Values from experiment

Al4SiO8 (at 589.3 nm, mullite, greatest principal value) by measurement -> refractive index 1.6525
Al2OSiO4 (at 589 nm, andalusite, greatest principal value) by measurement -> refractive index 1.644
MnSiO3 (at 589 nm, rhodonite, natural mineral, may contain Ca, middle principal value) by measurement -> refractive index 1.731
CdTe (at 6000 nm, 80 K) by measurement -> refractive index 2.6593
CaSO4(H2O)0.5 (at 589 nm, β-hemihydrate, varies with preparation method, least principal value) by measurement -> refractive index 1.55
Al6Si2O13 (median index) by measurement -> refractive index 1.64
NaHSi2O5(H2O) (Fdd2, at 589 nm, grumantite, middle principal value) by measurement -> refractive index 1.507
Ca(UO2)4(AsO4)2(OH)4(H2O)6 (at 589 nm, arsenuranylite, greatest principal value) by measurement -> refractive index 1.766
S (at 527 nm, orthorhombic (rhombic), least principal value) by measurement -> refractive index 1.9643
PbS2O6(H2O)4 (at 579 nm, rhombohedral, in the basal plane) by measurement -> refractive index 1.6366
SiO2 (at 100000 nm, α-quartz, in the basal plane) by measurement -> refractive index 2.132
BaTe (at 656 nm) by measurement -> refractive index 2.379
Sm(BrO3)3(H2O)9 (at 589 nm, in the basal plane) by measurement -> refractive index 1.605
K6Nd4(SO4)9(H2O)8 (C2/c, at 488 nm, monoclinic, greatest principal value, 298 K) by measurement -> refractive index 1.575
TiO2 (at 589 nm, anatase, along c) by measurement -> refractive index 2.488
ZnS (at 589 nm, α, along c) by measurement -> refractive index 2.378
Ca3Mg(SiO4)2 (P21/c, at 589 nm, merwinite, synthetic, least principal value) by measurement -> refractive index 1.706
MgCO3(H2O)2 (at 589 nm, barringtonite, least principal value) by measurement -> refractive index 1.458
Ca2SiO4 (at 589 nm, β (larnite), monoclinic, middle principal value) by measurement -> refractive index 1.722
SiC (at 632.8 nm, hexagonal, in the basal plane, 298 K) by measurement -> refractive index 2.6351
CaO (Fm-3m, at 589 nm, B1) by measurement -> refractive index 1.837
CaV6O16(H2O)9 (at 589 nm, hewettite, greatest principal value) by measurement -> refractive index 2.35
PbS (at 10600 nm, 298 K) by measurement -> refractive index 4
Mg(BrO3)2(H2O)6 (at 589 nm, cubic) by measurement -> refractive index 1.5139
NH4H2AsO4 (at 589 nm, tetragonal, along c, 298 K) by measurement -> refractive index 1.522
KNbO3 (at 632.8 nm, orthorhombic, along c, 298 K) by measurement -> refractive index 2.1685
Zn4Si2O7(OH)2(H2O) (at 589 nm, hemimorphite, yellow light, least principal value) by measurement -> refractive index 1.615
KHCO3 (at 589 nm, greatest principal value) by measurement -> refractive index 1.573
Ca(NH2SO3)2(H2O)3 (at 589 nm, greatest principal value) by measurement -> refractive index 1.512
Fe2O3 (R-3c, at 589 nm, hematite, along c) by measurement -> refractive index 2.87
Ca4Al2O7(SO3)(H2O)12 (at 589 nm, hexagonal, along c) by measurement -> refractive index 1.488
CdS (at 1150 nm, hexagonal, along c) by measurement -> refractive index 2.336